Values from experiment

composition & method & transition pressure [GPa] \\
\hline
NH4NO3 (solid, between phases II and IV, 380 K) & experiment & 0.39 \\
AlH3 (R-3c, α, to monoclinic semiconducting phase) & experiment & 64 \\
Bi (Bi III, tetragonal, to body-centred cubic Bi V, 298 K) & experiment & 7.7 \\
La (hR8-La, distorted fcc, to fcc cF4-Cu type, 298 K) & experiment & 60 \\
Ge (I41/amd, β (β-Sn type), to γ, hP1 BiIn type) & experiment & 75 \\
AgNO3 (I-II transition, 425 K) & experiment & 0.098 \\
O2 (ε, to metallic ζ, isostructural) & experiment & 96 \\
ZnS (rising pressure, 298 K) & experiment & 15 \\